Some typical values of the gap are 1.02 eV for Cs2TiI6 and 2.12 eV for CsZnPrTe3.